Q: What Debye temperature has been measured for Rh (from heat capacity at T near half the Debye temperature, calorimetric)?
A: 350 K.

Task: give the experimental result for Ca3Al2(SiO4)3 (grossular garnet, 300 K).
Answer: Debye temperature 824 K

Task: give the experimental result for Cl2 (solid, determined at T about half the Debye temperature, calorimetric).
Answer: Debye temperature 115 K

Task: give the experimental result for SiO2 (amorphous, vitreous, extrapolated to 0 K, calorimetric).
Answer: Debye temperature 375 K

Task: give the experimental result for Au (high-temperature value, from half the Debye temperature up to it, calorimetric).
Answer: Debye temperature 185 K

Task: give the experimental result for SiO2 (amorphous, fused silica).
Answer: Debye temperature 470 K

Task: give the experimental result for Ca (low temperature limit).
Answer: Debye temperature 230 K

Q: What Debye temperature has been measured for VN (Fm-3m, NaCl type, diffraction, 298 K)?
A: 527 K.

Q: What Debye temperature has been measured for InSb (referred to 0 K)?
A: 203 K.

Task: give the experimental result for La2S3 (I-43d, γ, Th3P4-defect structure).
Answer: Debye temperature 320 K

Task: give the experimental result for Cu (from T^3 law near 0 K, calorimetric).
Answer: Debye temperature 343 K

Task: give the experimental result for Ta (Im-3m, bcc, 0 K).
Answer: Debye temperature 247 K